Measurements on YCrO3 (dilute Fe probe, for Fe, 296 K) yield a quadrupole splitting of 0.21 mm/s. By experiment, one obtains for CaZrTi0.4Nb0.8Fe0.8O7 (polycrystal, zirconolite, five-coordinate Fe3+ site, for Fe, 298 K) a quadrupole splitting of 2.39 mm/s. Measurements on FeSi2 (β, first of two Fe sites, for Fe) yield a quadrupole splitting of 0.4 mm/s. By experiment, one obtains for Fe2N (ε, paramagnetic phase in nitrided Fe-Si surface layer, for Fe) a quadrupole splitting of 0.28 mm/s. Measurements on YSr2Cu2.78Fe0.01(SO4)0.21O7 (Pmmm, polycrystal, species C, quasi-octahedral Cu(2) site, for Fe, 298 K) yield a quadrupole splitting of 0.45 mm/s. Measurements on AlFe(CN)6 (for Fe, 300 K) yield a quadrupole splitting of 0.24 mm/s. Measurements on Ca0.5La0.5FeO2.744 (powder, perovskite, tetrahedral Fe3+, S=5/2, magnetically split, for Fe) yield a quadrupole splitting of 0.39 mm/s. By experiment, one obtains for FeNb0.6W0.4O4 (Fe2+ doublet, for Fe, 300 K) a quadrupole splitting of 1.58 mm/s. By experiment, one obtains for FeN0.111 (austenite (fcc), Fe with 1 N in first shell, m in second; ordered-structure fit, for Fe) a quadrupole splitting of 0.37 mm/s. Measurements on Fe9O3(Si6O17)(OH)5 (P21/c, deerite, Fe3+ doublet; natural sample, minor Mg, Al, for Fe, 375 K) yield a quadrupole splitting of 0.29 mm/s. By experiment, one obtains for Nd5Fe2B6 (for Fe, 4.2 K) a quadrupole splitting of 0.74 mm/s. Measurements on FeTiO3 (R-3, ilmenite, ilmenite component in lunar rock, for Fe, 77 K) yield a quadrupole splitting of 1.08 mm/s. Measurements on GdCrO3 (57Fe probe in the chromite, for Fe, 296 K) yield a quadrupole splitting of 0.21 mm/s. By experiment, one obtains for CaSnSiO5 (malayite, for Sn, 298 K) a quadrupole splitting of 1.32 mm/s. By experiment, one obtains for FeF2 (low temperature, for Fe) a quadrupole splitting of 2.9 mm/s. By experiment, one obtains for Nd3Fe24.5Cr4.5 (Fe site group 2 of 5, for Fe, 4.2 K) a quadrupole splitting of 0.11 mm/s.